Ge₈Sb₂Te₁₁ is a semiconductor with a forbidden gap of about 0.58 eV.

HgIn₂Te₄ is a semiconductor whose forbidden gap is around 0.86 eV.